Measured properties

When Rh (at 500 nm, polished, near-normal incidence) is measured, the reflectance is 76 %.

Researchers measured Al (film, at 2000 nm, evaporated) and found that its reflectance is 98.4 %.

Researchers measured Cu3FeS4 (at 580 nm, idaite, R2, polarised) and found that its reflectance is 31.4 %.

When Ag2Se (P212121, at 640 nm, naumannite, R1, minimum for anisotropic section) is measured, the reflectance is 32.2 %.

Researchers measured Fe3O4 (Fd-3m, magnetite, green light) and found that its reflectance is 21 %.

When Al (visible light) is measured, the reflectance is 83 %.

Researchers measured HgS (F-43m, at 700 nm, metacinnabar, natural mineral, polished section) and found that its reflectance is 25.2 %.

When KCl (at 250 nm, 298 K) is measured, the reflectance is 5 %.